Measured properties

- NaCl (298 K): heat capacity (lab-measured) 11.88 cal/(mol K)
- PbO2 (mean value over a temperature interval, 297 K): heat capacity (lab-measured) 15.5 cal/(mol K)